Values from experiment

## AgIO4 (I41/a, scheelite type)
Measured results
unit cell: a = 5.37 Å, c = 12.01 Å

## PaI5 (orthorhombic)
Measured results
unit cell: a = 7.22 Å, b = 21.2 Å, c = 6.85 Å